Reported measurements

Co (hexagonal, 273 to 373 K) by measurement -> linear thermal expansion coefficient 12.6 10⁻⁶/K
KMg2Al5Si4O18 (P6/mcc, polycrystal, hexagonal cordierite, average linear, crystallized from glass, 295 to 1073 K) by measurement -> linear thermal expansion coefficient 2.06 10⁻⁶/K
Nb (1000 K) by measurement -> linear thermal expansion coefficient 8.5 10⁻⁶/K
CoSn3 by measurement -> linear thermal expansion coefficient 15 10⁻⁶/K
CsBr (573 K) by measurement -> linear thermal expansion coefficient 58.8 10⁻⁶/K
Nb (Im-3m, bcc, 291 to 1173 K) by measurement -> linear thermal expansion coefficient 7.95 10⁻⁶/K
Al (293 to 673 K) by measurement -> linear thermal expansion coefficient 26.49 10⁻⁶/K
La2O2S (P-3m1, hexagonal, along c) by measurement -> linear thermal expansion coefficient 6 10⁻⁶/K
Cu2Se (orthorhombic, phase coexisting with AgCuSe in Ag0.4Cu1.6Se crystal, along a, 295 to 373 K) by measurement -> linear thermal expansion coefficient 6.043 10⁻⁶/K
LiNbO3 (crystal x direction, linear term, along a, 292 K) by measurement -> linear thermal expansion coefficient 14.4 10⁻⁶/K
BaNdCo2O6 (double perovskite, oxygen-deficient (O6-delta), high-temperature range, may include chemical expansion, 773 to 1173 K) by measurement -> linear thermal expansion coefficient 21.1 10⁻⁶/K
Sn (I41/amd, polycrystal, β (b.c.t.), polycrystalline average from single-crystal data, 200 K) by measurement -> linear thermal expansion coefficient 19.6 10⁻⁶/K
HgS (cinnabar, along c) by measurement -> linear thermal expansion coefficient 22 10⁻⁶/K
Fe by measurement -> linear thermal expansion coefficient 11.3 10⁻⁶/K
Mo (Im-3m, bcc, 293 K) by measurement -> linear thermal expansion coefficient 5.1 10⁻⁶/K
Ca0.9Sr0.1F2 (Fm-3m, powder, fluorite, 678 K) by measurement -> linear thermal expansion coefficient 21.03 10⁻⁶/K
(Fe0.93Ni0.07)3C (polycrystal, cementite, mean from 293 K to Curie temperature, along b, 293 K) by measurement -> linear thermal expansion coefficient 7 10⁻⁶/K
Fe (273 to 373 K) by measurement -> linear thermal expansion coefficient 11 10⁻⁶/K
BeO by measurement -> linear thermal expansion coefficient 7.38 10⁻⁶/K
Mg2SiO4 (forsterite, Cr4+-doped laser crystal) by measurement -> linear thermal expansion coefficient 9.5 10⁻⁶/K
Be (hcp) by measurement -> linear thermal expansion coefficient 12.4 10⁻⁶/K
MgF2 by measurement -> linear thermal expansion coefficient 11.5 10⁻⁶/K
LiIO3 (P63, in the basal plane) by measurement -> linear thermal expansion coefficient 28 10⁻⁶/K
Y3Al5O12 (Ia-3d, garnet, doped with 1 at.% Nd, along [111], 273 to 523 K) by measurement -> linear thermal expansion coefficient 7.8 10⁻⁶/K
Bi (linear term at 0 C of quadratic fit to measured length, 273 K) by measurement -> linear thermal expansion coefficient 13.67 10⁻⁶/K
Cr2Mo3O12 (monoclinic, along c, 298 to 723 K) by measurement -> linear thermal expansion coefficient 13.05 10⁻⁶/K
Al2O3 (R-3c, sapphire, rod axis 59 degrees from c-axis; relative to length at 293 K, along 59° from c, 2000 K) by measurement -> linear thermal expansion coefficient 11.38 10⁻⁶/K
C (monolayer, graphene, suspended exfoliated graphene, in the basal plane, 298 K) by measurement -> linear thermal expansion coefficient -7 10⁻⁶/K
BeO (ceramic, porosity 0-5%, 293 to 1255 K) by measurement -> linear thermal expansion coefficient 8.8 10⁻⁶/K
Mo5Si3 by measurement -> linear thermal expansion coefficient 6.7 10⁻⁶/K
MoSi2 (I4/mmm, C11b) by measurement -> linear thermal expansion coefficient 8.84 10⁻⁶/K
C (Fd-3m, diamond, 293 to 373 K) by measurement -> linear thermal expansion coefficient 1.34 10⁻⁶/K